Measured properties

Ge (for B, 1043 to 1123 K) | measured | activation energy of diffusion 4.54 eV